Laboratory data

KI was studied experimentally, and its Young's modulus equals 14 GPa.

Zn3As2 (polycrystal) was studied experimentally, and its Young's modulus equals 62.3 GPa.

As measured, Rh (298 K) is found to have a Young's modulus of 385 GPa.

As measured, W is found to have a Young's modulus of 406.8 GPa.

As measured, Co0.4989Al0.4989 (Pm-3m, polycrystal, B2, 783 K) is found to have a Young's modulus of 258 GPa.

As measured, SiC (1373 K) is found to have a Young's modulus of 359.9 GPa.

As measured, Mn (polycrystal, complex cubic) is found to have a Young's modulus of 191 GPa.

As measured, Cr0.77Al0.23N (film, Poisson ratio taken as 0.25) is found to have a Young's modulus of 305 GPa.

Cu0.903Zn0.097 (polycrystal, 90 Cu, 10 Zn by weight, as hot-rolled) was studied experimentally, and its Young's modulus equals 117 GPa.

As measured, W (polycrystal, annealed, 99.5 wt% W) is found to have a Young's modulus of 415 GPa.

As measured, Ta2Be17 (hexagonal, 1644 K) is found to have a Young's modulus of 138 GPa.

MgO (derived from single-crystal elastic compliances, along [110], 298 K) was studied experimentally, and its Young's modulus equals 316.4 GPa.

As measured, Ti3SiC2 (ceramic) is found to have a Young's modulus of 333 GPa.

Al2O3 (ceramic, 99.7% purity, sintered, density 3.9 g/cm3) was studied experimentally, and its Young's modulus equals 350 GPa.

As measured, Na (low reliability, 90 K) is found to have a Young's modulus of 8.95 GPa.

As measured, Ni3Sn4 (298 K) is found to have a Young's modulus of 133.3 GPa.